Experimental results

## LaB6 (Pm-3m, CaB6 type)
Measured results
thermal conductivity: 47.7 W/(m K)

## Mg (293 K)
Measured results
thermal conductivity: 159 W/(m K)

## NaCl (83 K)
Measured results
thermal conductivity: 26.8 W/(m K)

## Li (Im-3m, bcc, 298 K)
Measured results
thermal conductivity: 76.8 W/(m K)

## Si (amorphous, film, LPCVD 520 C, 53 nm thick, 300 K)
Measured results
thermal conductivity: 1.5 W/(m K)

## C (graphite, pyrolytic, along c, 1500 K)
Measured results
thermal conductivity: 1.08 W/(m K)

## Cu0.6Ni0.4 (373 K)
Measured results
thermal conductivity: 22.2 W/(m K)

## Mn (bcc, 298 K)
Measured results
thermal conductivity: 7.82 W/(m K)

## Al2O3 (ceramic, substrate ceramic, density 3.8)
Measured results
thermal conductivity: 21 W/(m K)

## Si3N4 (ceramic, hot-pressed 1900 °C, 4 wt% Al2O3 additive, 298 K)
Measured results
thermal conductivity: 13 W/(m K)

## Mn3O4 (ceramic, bulk density 4.21 g/cm3, not fully dense, 366.5 K)
Measured results
thermal conductivity: 6.58 W/(m K)

## PbTe (thermoelectric material)
Measured results
thermal conductivity: 2.5 W/(m K)

## CO2 (solid, 195 K)
Measured results
thermal conductivity: 0.31 W/(m K)

## Pb (commercial construction material)
Measured results
thermal conductivity: 35 W/(m K)

## BAs (cubic, seeded chemical vapor transport crystal, not defect-free, 298 K)
Measured results
thermal conductivity: 351 W/(m K)

## Cd (291 K)
Measured results
thermal conductivity: 94 W/(m K)

## Mg2SiO4 (ceramic, forsterite, 4.4% porosity, 300 K)
Measured results
thermal conductivity: 8.5 W/(m K)

## (NaCl)0.005Sn0.995Se (polycrystal, p-type, perpendicular to pressing direction, 810 K)
Measured results
thermal conductivity: 0.39 W/(m K)

## Zr (672 K)
Measured results
thermal conductivity: 18.3 W/(m K)

## Bi0.5Sb1.5Te3 (total, p-type bulk ingot)
Measured results
thermal conductivity: 1.3 W/(m K)

## InP (298 K)
Measured results
thermal conductivity: 66.9 W/(m K)

## NH4H2PO4 (in the basal plane, 315 K)
Measured results
thermal conductivity: 1.26 W/(m K)

## SiC (α, in the basal plane, 295 K)
Measured results
thermal conductivity: 510 W/(m K)

## B4C (363 K)
Measured results
thermal conductivity: 23.5 W/(m K)

## Mo (293 K)
Measured results
thermal conductivity: 146.5 W/(m K)

## Pd (200 K)
Measured results
thermal conductivity: 71.6 W/(m K)

## Ca5(PO4)3F (P63/m, apatite, Nd-doped, in the basal plane)
Measured results
thermal conductivity: 2.4 W/(m K)

## CoSb3 (polycrystal, skutterudite, total, SHS-PAS sintered, contains nanopores, 298 K)
Measured results
thermal conductivity: 10.1 W/(m K)

## Zr (hcp, 298 K)
Measured results
thermal conductivity: 20.9 W/(m K)

## W (film, 94 nm thick sputtered film on fused silica, 298 K)
Measured results
thermal conductivity: 11.5 W/(m K)

## Al (Fm-3m, fcc, 293 K)
Measured results
thermal conductivity: 222 W/(m K)

## CdTe (F-43m, sphalerite)
Measured results
thermal conductivity: 5.5 W/(m K)